Measurements on Pb2SO5 (lanarkite) yield a unit cell of c = 7.079 Å.

By experiment, one obtains for Ba0.99UO3.20 (powder, cubic perovskite, indexed as simple cubic, several weak non-cubic lines) a unit cell of a = 4.415 Å.

By experiment, one obtains for ZrC0.965 (ceramic) a unit cell of a = 4.699 Å.

Measurements on Co0.25Mg0.75Al2O4 (Fd-3m, spinel, quenched from 1073 K) yield a unit cell of a = 8.088 Å.

By experiment, one obtains for NdPO4 (monazite) a unit cell of a = 6.745 Å, b = 6.964 Å, c = 6.435 Å.

By experiment, one obtains for Na2Nd2Pb6(PO4)6Cl2 (P63/m) a unit cell of a = 9.946 Å, c = 7.287 Å.

By experiment, one obtains for KSm(SO4)2 (powder, triclinic) a unit cell of a = 6.893 Å, b = 5.341 Å, c = 8.972 Å.

By experiment, one obtains for TaFeSi (Co2Si type) a unit cell of a = 6.158 Å, b = 3.712 Å, c = 7.086 Å.

Measurements on Tl2Ba2CuO6.192 (powder, monoclinic F112/m, unique axis c, gamma = 90.189 deg; treated at 600 atm oxygen) yield a unit cell of a = 5.438 Å, b = 5.504 Å, c = 23.156 Å.

Measurements on Gd (Im-3m, β, bcc, phase stable above 1535 K) yield a unit cell of a = 4.06 Å.

Measurements on K2Mg(SO4)2(H2O)4 (leonite) yield a unit cell of a = 11.769 Å, b = 9.539 Å, c = 9.889 Å.

By experiment, one obtains for Ti7Cl16 (orthorhombic) a unit cell of a = 14.421 Å, b = 9.987 Å, c = 6.89 Å.